Another example is AgLu(MoO4)2, with a band gap of about 3.08 eV.

Take the band gap of AgCd2GaSe4 to be approximately 1.7 eV.

For AgNbO3, $E_g$ = 2.8 eV.

Take the band gap of Cs2AgTlCl6 to be around 1.96 eV.

Another example is K2Ag2Sn2S6, with a band gap of 2.43 eV.

The band gap of AgInS2 (chalcopyrite) is about 1.9 eV.